Laboratory data

SiC (approximate value, 298 K) | measured | thermal conductivity 4 W/(cm K)